Laboratory data

[measured] NaNdF4 (P-6, hexagonal, along c): refractive index = 1.5
[measured] MgSiO3 (at 589 nm, clinoenstatite, synthetic, least principal value): refractive index = 1.6